Measured properties

In the laboratory, Na2B4O7 (α, orthorhombic) shows a density of 2.3 g/cm³.